Si3N4 (hexagonal, for Si-N) by measurement -> bond length 1.74 Å
BaSi2O5 (sanbornite, mean, non-bridging O (bonded to metal), for Si-O) by measurement -> bond length 1.6 Å